Experimental results

- V (100 K): linear thermal expansion coefficient (measured) 3.95 10⁻⁶/K
- U (100 K): linear thermal expansion coefficient (measured) 10.6 10⁻⁶/K